Reported measurements

SnO2 (at 580 nm, probably evaporated film) by measurement -> refractive index 2.08